Dy0.66Si9Al3O1N15 (ceramic, α-SiAlON, nominal composition, some AlN' grains, hot pressed 1620 C 90 min, 298 K) | experimental | Vickers hardness 19.8 GPa